Values from experiment

Nb74Ni6Ti9Zr5Co6 (Im-3m, bcc, phase within as-cast two-phase alloy) | measured | unit cell a = 3.306 Å
Sm4Si2O7Se3 (tetragonal) | measured | unit cell a = 12.013 Å, c = 14.211 Å
NH4I (Pm-3m, CsCl structure (modification II), 257 K) | measured | unit cell a = 4.335 Å
Cu2ZnSnSe4 (tetragonal, grown by Bridgman method) | measured | unit cell a = 5.688 Å, c = 11.347 Å
In(CN)3 (monoclinic) | measured | unit cell a = 6.8 Å, b = 11.9 Å, c = 6.97 Å
AuPb2BiTe2S3 (buckhornite, setting with a and c interchanged) | measured | unit cell a = 9.374 Å, b = 12.326 Å, c = 4.073 Å
FeSe2 (marcasite type (ferroselite), 298 K) | measured | unit cell b = 5.784 Å
Gd0.5Sr0.5CoO3 (powder) | measured | unit cell a = 5.375 Å, b = 7.56 Å, c = 5.372 Å
Y (P63/mmc, hcp, 298 K) | measured | unit cell a = 3.67 Å
CaAl2Si2O8 (anorthite, Al/Si ordered) | measured | unit cell a = 8.18 Å, b = 12.88 Å, c = 14.17 Å
ThB4 (P4/mbm) | measured | unit cell a = 7.261 Å, c = 4.114 Å
TbCo12B6 (R-3m, SrNi12B6 type, 298 K) | measured | unit cell c = 7.44 Å
TiO2 (TiO2-II (high-pressure form, α-PbO2 type)) | measured | unit cell a = 4.563 Å, b = 5.469 Å, c = 4.911 Å
C (Fd-3m, diamond, 298 K) | measured | unit cell a = 3.57 Å
CaCO3 (vaterite, orthorhombic pseudohexagonal cell) | measured | unit cell a = 4.13 Å, c = 8.48 Å
NH4N3 (orthorhombic) | measured | unit cell a = 8.93 Å, b = 8.64 Å, c = 3.8 Å
Cd3Nd (probably Fe3Al type (D0_3), originally reported as B32 structure) | measured | unit cell a = 7.182 Å
GdCoB4 (298 K) | measured | unit cell a = 5.913 Å
La10Si5.2Fe0.8O26.6 (P63/m, apatite) | measured | unit cell a = 9.735 Å
FeZn10 (P63/mmc, δ1p) | measured | unit cell a = 12.787 Å, c = 57.222 Å
BaHg (Pm-3m, CsCl type) | measured | unit cell a = 4.125 Å
Ni2SiAs (powder, Ni2SiP type) | measured | unit cell a = 6.274 Å, b = 5.023 Å, c = 14.48 Å
NaIn (cubic) | measured | unit cell a = 7.315 Å
Ca2SiO4 (powder, β, stabilised with 0.5% B2O3) | measured | unit cell a = 5.513 Å, b = 6.76 Å, c = 9.326 Å
CaFeAsF (P4/nmm, powder, ZrCuSiAs type, 298 K) | measured | unit cell a = 3.878 Å, c = 8.593 Å
InSb | measured | unit cell a = 6.474 Å
W2Zr (face-centered cubic) | measured | unit cell a = 7.61 Å
ZnNd6Si2S14 (hexagonal) | measured | unit cell a = 10.011 Å, c = 5.637 Å
In2Se3 (P63/mmc, α, hexagonal (H)) | measured | unit cell a = 4.025 Å, c = 19.235 Å
ErFe10Mo2 (I4/mmm, ThMn12 type) | measured | unit cell a = 8.517 Å, c = 4.785 Å
Fe2TiO5 (pseudobrookite) | measured | unit cell a = 9.79 Å, b = 9.93 Å, c = 3.72 Å
TiMn2 (P63/mmc, C14) | measured | unit cell a = 4.835 Å, c = 7.933 Å